Reported measurements

Task: give the experimental result for Na2Mg(SO4)2(H2O)4 (at 589 nm, blödite, greatest principal value).
Answer: refractive index 1.4869

Q: What refractive index has been measured for FeCO3 (R-3c, at 589 nm, siderite, greatest principal value)?
A: 1.875.

Q: What refractive index has been measured for CoSi2 (Fm-3m, at 258 nm, fluorite)?
A: 2.184.

Task: give the experimental result for Ba0.3Sr0.7TiO3 (film, at 600 nm, 298 K).
Answer: refractive index 2.42